Laboratory data

When Li (recommended value, 200 K) is measured, the linear thermal expansion coefficient is 39 10⁻⁶/K. When VB2 (P6/mmm) is measured, the linear thermal expansion coefficient is 7.6 10⁻⁶/K. Researchers measured Al2O3 (R-3c, ceramic, corundum, sintered corundum, 293 to 373 K) and found that its linear thermal expansion coefficient is 4.6 10⁻⁶/K. When SiO2 (amorphous, average of literature values, 473 K) is measured, the linear thermal expansion coefficient is 0.6 10⁻⁶/K. When Al2Fe (600 K) is measured, the linear thermal expansion coefficient is 15.4 10⁻⁶/K. When Tl (α (hexagonal)) is measured, the linear thermal expansion coefficient is 28 10⁻⁶/K. When Sm2Zr2O7 is measured, the linear thermal expansion coefficient is 9.29 10⁻⁶/K. When Y (polycrystal, 298 to 1173 K) is measured, the linear thermal expansion coefficient is 9.9 10⁻⁶/K. Researchers measured La0.9Sr0.1Al0.9Mg0.1O3 (ceramic, perovskite, oxygen-deficient, O3-delta, 300 to 1223 K) and found that its linear thermal expansion coefficient is 11.2 10⁻⁶/K. When Ni (annealed) is measured, the linear thermal expansion coefficient is 13.3 10⁻⁶/K. When Al2O3 (R-3c, sapphire, in the basal plane) is measured, the linear thermal expansion coefficient is 7.3 10⁻⁶/K. Researchers measured Mo (commercially pure, 298 K) and found that its linear thermal expansion coefficient is 4.9 10⁻⁶/K. Researchers measured Cr (bcc) and found that its linear thermal expansion coefficient is 4.9 10⁻⁶/K. Researchers measured Cu0.978Ni0.022 and found that its linear thermal expansion coefficient is 16.5 10⁻⁶/K. Researchers measured ZrO2 (monoclinic) and found that its linear thermal expansion coefficient is 7 10⁻⁶/K. Researchers measured Al18B4O33 (whisker, along c) and found that its linear thermal expansion coefficient is 2.6 10⁻⁶/K.